Task: give the experimental result for Fe0.8Pd0.2 (chemical interdiffusion, for Fe, 1373 to 1523 K).
Answer: activation energy of diffusion 64.7 kcal/mol

Q: What activation energy of diffusion has been measured for U0.98Mo0.02 (γ, chemical interdiffusion, for Mo, 1123 to 1323 K)?
A: 47.5 kcal/mol.

Task: give the experimental result for Ni0.506Al0.494 (for Co, 1323 to 1623 K).
Answer: activation energy of diffusion 52.5 kcal/mol

Q: What activation energy of diffusion has been measured for Ag (for Cd, 865 to 1210 K)?
A: 41.7 kcal/mol.

Task: give the experimental result for Co0.48Ga0.52 (polycrystal, for Co).
Answer: activation energy of diffusion 72.3 kcal/mol

Q: What activation energy of diffusion has been measured for Cd (P63/mmc, hcp, for Cd, along c)?
A: 18.2 kcal/mol.

Q: What activation energy of diffusion has been measured for Ti (polycrystal, β, second of two listed Arrhenius terms, for Fe, 1173 to 1873 K)?
A: 55 kcal/mol.

Q: What activation energy of diffusion has been measured for Nb (polycrystal, for P, 1573 to 2073 K)?
A: 51.5 kcal/mol.

Q: What activation energy of diffusion has been measured for Fe0.982V0.018 (bcc, paramagnetic, linear Arrhenius region above about 900 C, tentative, for Fe)?
A: 56.5 kcal/mol.

Q: What activation energy of diffusion has been measured for Zn (for Sn, along c, 571 to 673 K)?
A: 19.4 kcal/mol.

Task: give the experimental result for Co0.699Ni0.301 (for Ni, 1321 to 1519 K).
Answer: activation energy of diffusion 64.8 kcal/mol

Q: What activation energy of diffusion has been measured for KAlSi3O8 (orthoclase, Or94 composition, 40Ar, for Ar, 773 to 1073 K)?
A: 43.1 kcal/mol.